Reported measurements

In the laboratory, Ge (n-Ge/p-GaAs heterojunction, with GaAs, GaAs's edge is higher, 77 K) shows a size of the conduction band offset of 0.17 eV.
According to lab measurements, Ga2O3 (HfO2 by ALD, with HfO2, HfO2's edge is higher) has a size of the conduction band offset of 1.3 eV.
According to lab measurements, GaN (approximate value, with AlN) has a size of the conduction band offset of 1.8 eV.
In the laboratory, Si (thermally grown amorphous SiO2 on Si, with SiO2, SiO2's edge is higher) shows a size of the conduction band offset of 3.2 eV.
According to lab measurements, In0.53Ga0.47As (with In0.52Al0.48As) has a size of the conduction band offset of 0.55 eV.
In the laboratory, In0.05Ga0.95As (film, strained GaInAs layer on GaAs, with GaAs, GaAs's edge is higher) shows a size of the conduction band offset of 0.043 eV.
In the laboratory, Ge (with Lu2O3, Lu2O3's edge is higher) shows a size of the conduction band offset of 2.1 eV.
According to lab measurements, GaSe (amorphous Si on cleaved GaSe, with Si, GaSe's edge is higher) has a size of the conduction band offset of 0.2 eV.
According to lab measurements, Zn0.95Cd0.05O ((0001) face, with ZnO) has a size of the conduction band offset of 0.3 eV.
According to lab measurements, Si (amorphous SiO2 film, with SiO2, SiO2's edge is higher) has a size of the conduction band offset of 3.1 eV.
According to lab measurements, Ga2O3 (amorphous, amorphous Ga2O3 with 6H-SiC, by PVD, with SiC, SiC's edge is higher) has a size of the conduction band offset of 0.89 eV.
According to lab measurements, CdS (amorphous Si on cleaved CdS, staggered gaps, with Si) has a size of the conduction band offset of 0.24 eV.